Values from experiment

- Cu3Sn (P63/mmc, hcp): unit cell (experimental) a = 2.755 Å, c = 4.319 Å
- NH4H2AsO4 (298 K): unit cell (experimental) c = 7.72 Å
- HoFeNi4: unit cell (experimental) a = 4.89 Å, c = 3.997 Å
- Gd2Fe16Cu (R-3m, powder, rhombohedral): unit cell (experimental) a = 8.534 Å, c = 12.433 Å
- Ca(UO2)6O4(OH)6(H2O)8 (becquerelite): unit cell (experimental) a = 13.838 Å, b = 12.378 Å, c = 14.924 Å
- TaSe2 (R3m, 6R): unit cell (experimental) c = 37.826 Å
- Mg0.25Mn0.75Fe2O4 (Fd-3m, spinel, quenched from 1273 K): unit cell (experimental) a = 8.479 Å
- FeS (P63/mmc, α, NiAs type): unit cell (experimental) a = 3.436 Å, c = 5.858 Å